{"formula": "ZnHg3Se3Br2 (hexagonal)", "source": "experimental", "unit cell": "a = 7.383 Å, c = 10.924 Å"}
{"formula": "Cu6Ag2Pb25Bi26S68 (neyite, alternative cell with beta 96.8 deg)", "source": "experimental", "unit cell": "a = 37.5 Å, b = 4.07 Å, c = 41.6 Å"}
{"formula": "NbB2 (P6/mmm, C32, Nb-rich)", "source": "experimental", "unit cell": "a = 3.1 Å, c = 3.264 Å"}
{"formula": "Au2Pb (Fd-3m, C15 (Cu2Mg type))", "source": "experimental", "unit cell": "a = 7.93 Å"}
{"formula": "CoCO3 (R-3c, calcite type)", "source": "experimental", "unit cell": "a = 4.662 Å, c = 14.963 Å"}
{"formula": "Nd1.1Fe4B4 (298 K)", "source": "experimental", "unit cell": "a = 7.116 Å"}
{"formula": "Co2B (tetragonal)", "source": "experimental", "unit cell": "a = 5.016 Å, c = 4.22 Å"}
{"formula": "Rb2PbO3 (K2PbO3 type)", "source": "experimental", "unit cell": "a = 10.84 Å, b = 7.49 Å, c = 6.01 Å"}
{"formula": "Cs2NaYbCl6 (Fm-3m, elpasolite (cubic K2NaAlF6 type))", "source": "experimental", "unit cell": "a = 10.677 Å"}
{"formula": "Ba4.2Nd9.2Ti18O54 (ceramic, subcell, ignoring doubled c)", "source": "experimental", "unit cell": "c = 3.845 Å"}
{"formula": "CsSb2Se4", "source": "experimental", "unit cell": "a = 7.051 Å, b = 9.806 Å, c = 6.523 Å"}
{"formula": "NaNd(SO4)2 (triclinic cell)", "source": "experimental", "unit cell": "a = 6.95 Å, b = 6.343 Å, c = 7.215 Å"}
{"formula": "Ta0.8975W0.1025 (polycrystal, annealed powder-metallurgy wire, 298 K)", "source": "experimental", "unit cell": "a = 3.282 Å"}
{"formula": "SiC (P63mc, 2H, 300 K)", "source": "experimental", "unit cell": "a = 3.081 Å, c = 5.037 Å"}
{"formula": "NdMn2Ge1.6Si0.4 (powder, 105 K)", "source": "experimental", "unit cell": "a = 4.072 Å, c = 10.796 Å"}
{"formula": "Al2SiO5 (sillimanite)", "source": "experimental", "unit cell": "a = 7.48 Å, b = 7.67 Å, c = 5.77 Å"}
{"formula": "Ce5NiGe2 (Ce5NiGe2 type)", "source": "experimental", "unit cell": "a = 11.76 Å, c = 6.429 Å"}
{"formula": "HgSe (cubic)", "source": "experimental", "unit cell": "a = 6.09 Å"}
{"formula": "Ag2F (powder, hexagonal, CdI2 type)", "source": "experimental", "unit cell": "a = 2.996 Å, c = 5.691 Å"}
{"formula": "(H5O2)Fe(SO4)2(H2O)2 (rhomboclase)", "source": "experimental", "unit cell": "a = 5.426 Å, c = 18.333 Å"}
{"formula": "ErCrO3 (powder, perovskite)", "source": "experimental", "unit cell": "a = 5.214 Å, b = 5.503 Å, c = 7.504 Å"}
{"formula": "Co2ZrAl (Fm-3m, polycrystal, L21 Heusler)", "source": "experimental", "unit cell": "a = 6.082 Å"}
{"formula": "Gd0.5Er0.5Cr0.5Mn0.5O3 (ceramic, orthorhombic perovskite, 298 K)", "source": "experimental", "unit cell": "a = 5.637 Å, b = 7.503 Å, c = 5.274 Å"}
{"formula": "Pu (β)", "source": "experimental", "unit cell": "a = 9.284 Å, b = 10.463 Å"}